formula	density (measured) [g/cm³]
TeI (C2/m, β, X-ray density)	5.56
BaHI (P4/nmm, PbClF type, 298 K)	4.8
NaNO3 (298 K)	2.265
NaBrO3 (cubic)	3.34